Gap
- Tl4SiS4: 2.2 eV
- tantalum trisulfide (TaS3): 0.14 eV